Experimental results

- Ni(OH)2 (α, for Ni-O): bond length (measured) 2 Å
- CaGa2 (P6/mmm, AlB2 type, for Ga-Ga): bond length (measured) 2.5 Å
- PbTiO3 (tetragonal ferroelectric perovskite, shortest of three Pb-O distances, for Pb-O): bond length (measured) 2.5 Å
- Gd2SiO5 (RE Oxy A type, mean over SiO4 tetrahedron, for Si-O): bond length (measured) 1.6 Å
- FeOCl (Pmmn, shorter of two Fe-O distances, for Fe-O): bond length (measured) 2 Å
- Ca2La8(SiO4)6O2 (apatite, short La(2)-O bond to the hexad-axis oxide ion, for La-O): bond length (measured) 2.3 Å
- RuO2 (rutile type, other two of the six M-X bonds, for Ru-O): bond length (measured) 1.9 Å
- Bi2Te3 (three short bonds, for Bi-Te): bond length (measured) 3.1 Å
- Hf2S (anti-2H2 (hexagonal NbS2) type, between adjoining layers, for Hf-Hf): bond length (measured) 3.1 Å
- CdS (for Cd-S): bond length (measured) 2.5 Å
- CuCl2(H2O)2 (Pmna, for Cu-Cl): bond length (measured) 2.3 Å
- K2NaCrF6 (for Cr-F): bond length (measured) 1.9 Å